La2Te3 is a semiconductor whose bandgap is 1.4 eV. CsZnHoTe3 is characterized by a bandgap of about 2.12 eV.